{"formula": "Cu5FeS4 (bornite, 298 K)", "source": "experimental", "density [g/cm³]": 5.15}
{"formula": "Bi(NO3)3(H2O)5 (triclinic)", "source": "experimental", "density [g/cm³]": 2.82}
{"formula": "PbTe5O11 (monoclinic)", "source": "experimental", "density [g/cm³]": 6.3}
{"formula": "Cu2S (chalcocite)", "source": "experimental", "density [g/cm³]": 5.7}
{"formula": "WO3 (triclinic)", "source": "experimental", "density [g/cm³]": 7.16}
{"formula": "CuGaSiSe4 (tetragonal)", "source": "experimental", "density [g/cm³]": 4.74}
{"formula": "Cu2S (tetragonal, quenched high-pressure form, specific gravity)", "source": "experimental", "density [g/cm³]": 5.93}
{"formula": "Cr (cubic, 298 K)", "source": "experimental", "density [g/cm³]": 7.15}